formula, source, Curie temperature [K]
"UAl6Fe6 (I4/mmm, powder, ThMn12 type, magnetic ordering temperature)", measured, 355
"Ni1.81Co0.22Mn1.45In0.52 (austenite phase, approximate)", measured, 397
Ni2MnGa (stoichiometric), measured, 376
"Rh2MnSn (Fm-3m, L2_1)", measured, 412
TbFe2H4 (nominal hydrogen content), measured, 303
"SrRuO3 (film, approximate, epitaxial film about 0.1 um thick)", measured, 160
LaCo4Ni, measured, 690
"Fe86B14 (amorphous, melt-spun ribbon, 11B-enriched)", measured, 556
Li0.5Fe2.5O4 (polycrystal), measured, 870
Pt0.974Co0.026, measured, 39
Tb (helical to ferromagnetic transition), measured, 220
Fe1.6Sn, measured, 583